Reported measurements

- LiNbO3 (r33, congruent composition): Pockels coefficient (measured) 31 pm/V
- LiNbO3 (at 633 nm, r22 unclamped, absolute value, congruent, doped 2 mol% ZrO2, 298 K): Pockels coefficient (measured) 5 pm/V
- Ba2NaNb5O15 (orthorhombic tungsten bronze, r13): Pockels coefficient (measured) 17 pm/V
- Ba2NaNb5O15 (at 633 nm, r13, at zero frequency): Pockels coefficient (measured) 15 pm/V